composition	heat of adsorption (experimental) [kJ/mol]
Si (integral heat of adsorption, for O2)	913
FeSbO4 (powder, butadiene, weak adsorption sites, for C4H6)	43
Ni ((100) face, for CO)	126
Pt (for O2)	272
Au (initial heat of chemisorption, for CO)	38
Si (initial heat of chemisorption, for O2)	878
Ti (film, initial heat, polycrystalline evaporated film, for CO)	640